## Al2O3 (R-3c, corundum, 50 g load)
Experimental results
Vickers hardness: 2080 kgf/mm²

## Fe9S11 (smythite)
Experimental results
Vickers hardness: 388 kgf/mm²

## RbCl (doped with 0.83 mol% Sr2+)
Experimental results
Vickers hardness: 22 kgf/mm²

## Cu46Zr46Al8 (amorphous, bulk metallic glass)
Experimental results
Vickers hardness: 580 kgf/mm²

## TiC (fcc, microhardness, 50 g load)
Experimental results
Vickers hardness: 3200 kgf/mm²

## Nd (P63/mmc, α, double close-packed hexagonal)
Experimental results
Vickers hardness: 18 kgf/mm²

## Fe3O4 (298 K)
Experimental results
Vickers hardness: 540 kgf/mm²

## Er (P63/mmc, hcp)
Experimental results
Vickers hardness: 55 kgf/mm²

## Pd0.80Pt0.20 (before hydrogen cycling)
Experimental results
Vickers hardness: 56 kgf/mm²

## BeO (ceramic)
Experimental results
Vickers hardness: 1520 kgf/mm²

## CaF2 (fluorite, polished section, 10 um indent diagonal)
Experimental results
Vickers hardness: 248 kgf/mm²

## VN
Experimental results
Vickers hardness: 1560 kgf/mm²

## Co (bulk)
Experimental results
Vickers hardness: 288 kgf/mm²

## BaB6
Experimental results
Vickers hardness: 3000 kgf/mm²

## Fe (Im-3m, film, bcc, electrodeposited, chloride bath 95 C, 2.5 A/dm2, as-deposited)
Experimental results
Vickers hardness: 120 kgf/mm²

## Al2O3 (approximate value, abrasive grain)
Experimental results
Vickers hardness: 2100 kgf/mm²

## Os (P63/mmc, hcp (A3), melted)
Experimental results
Vickers hardness: 800 kgf/mm²

## Mo0.618Ta0.382 (77 K)
Experimental results
Vickers hardness: 531 kgf/mm²

## Pt (Fm-3m, fcc, annealed)
Experimental results
Vickers hardness: 37 kgf/mm²

## CoCrFeNi (polycrystal, mechanically alloyed and spark plasma sintered, 298 K)
Experimental results
Vickers hardness: 570 kgf/mm²

## Os (annealed, approximate guide value)
Experimental results
Vickers hardness: 350 kgf/mm²

## TiC (microhardness, load-dependent, approximate guide value)
Experimental results
Vickers hardness: 3200 kgf/mm²

## Mo
Experimental results
Vickers hardness: 147 kgf/mm²

## C (graphite)
Experimental results
Vickers hardness: 12 kgf/mm²

## Cu (soft temper, 293 K)
Experimental results
Vickers hardness: 50 kgf/mm²

## Fe3C (cementite, approximate)
Experimental results
Vickers hardness: 800 kgf/mm²

## FeCoCrNi (fcc)
Experimental results
Vickers hardness: 90 kgf/mm²

## Mo2C (β)
Experimental results
Vickers hardness: 1500 kgf/mm²

## Cr3C2 (50 kgf load)
Experimental results
Vickers hardness: 1400 kgf/mm²

## Al2O3
Experimental results
Vickers hardness: 1500 kgf/mm²

## Ir (polycrystal, 99.93% pure, vacuum annealed 1.5 h at 2000 C, 293 K)
Experimental results
Vickers hardness: 179 kgf/mm²

## MgO (cubic)
Experimental results
Vickers hardness: 745 kgf/mm²